Laboratory data

Cu (after 1.35 MeV electron irradiation at 10 K, for Cu, 37 to 60 K) | measured | interstitial migration energy 0.1 eV
Ni (Fm-3m, fcc, for H) | measured | interstitial migration energy 0.41 eV
Al2O3 (for Al) | measured | interstitial migration energy 2.9 eV
Al (for Al) | measured | interstitial migration energy 0.112 eV